| Crystal | E_g (eV) |
|---|---|
| LiMgBi | 0.4 |
| CeMg | 0 |